Experimental results

KY(WO4)2 (dielectric axes frame, X=Nm, Y=Ng, Z=Np) | measured | elastic constant C36 -6.2 GPa